Experimental results

| compound | bond length [Å], experimental |
|---|---|
| Ce (Fm-3m, fcc, for Ce-Ce, 298 K) | 3.6 |
| NaPd3Sn2 (P6/mmm, CeCo3B2 type, for Pd-Sn) | 2.7 |
| In (face-centered tetragonal, for In-In) | 3.2 |
| Mg2SiO4 (Pnma, olivine, mean over the tetrahedron, for Si-O) | 1.6 |
| SnO2 (P42/mnm, rutile structure, for Sn-O) | 2.1 |
| Tb117Fe52Ge112 (Fm-3m, for Fe-Ge) | 2.4 |
| B4C (between icosahedra, for B-B) | 1.7 |
| LiNi0.75Co0.15Mn0.1O2 (R-3m, 3a site, average over mixed cations, for Co-O) | 2 |